Laboratory data

SiC (P63mc, 6H, donor, hexagonal site, N_D 3.2e18 cm-3, for N) | lab-measured | defect level below the conduction band 77 meV
Ge (substitutional donor, for Te) | lab-measured | defect level below the conduction band 300 meV
In0.53Ga0.47As (shallow donor on group III site, approximate value, for Si) | lab-measured | defect level below the conduction band 5 meV
GaAs (donor, V site, for S) | lab-measured | defect level below the conduction band 5.854 meV
Si (substitutional double donor, singly ionised state D+ (+/++), for Se) | lab-measured | defect level below the conduction band 589 meV
Si (donor, second Se centre (Se'), optical ionisation energy, for Se) | lab-measured | defect level below the conduction band 205 meV
ZnSe (F-43m, zincblende, donor, Zn site, 1s ground state, for Al) | lab-measured | defect level below the conduction band 26.3 meV
Si (donor, ground state, for P) | lab-measured | defect level below the conduction band 45.5 meV